Values from experiment

Researchers measured ZnS (at 546 nm, Cleartran material, 293 K) and found that its refractive index is 2.3884.
When Al2O3 (film, nominal value) is measured, the refractive index is 1.62.
Researchers measured CaWO4 (at 589 nm, scheelite, greatest principal value) and found that its refractive index is 1.937.
Researchers measured ZnS (at 630 nm, uniaxial polymorph, along c) and found that its refractive index is 2.358.
When Ca2Fe(CN)6(H2O)12 (at 589 nm, greatest principal value) is measured, the refractive index is 1.5961.
Researchers measured K2SO4 (at 589 nm, arcanite) and found that its refractive index is 1.5.
Researchers measured Li4SiO4 (at 589 nm, orthorhombic, least principal value) and found that its refractive index is 1.594.
When Sc2O3 (film, at 600 nm, polycrystalline film) is measured, the refractive index is 1.984.